What is the band gap of V2AlC? It has none, as it is a metal. The band gap in C (diamond) amounts to around 5.47 eV.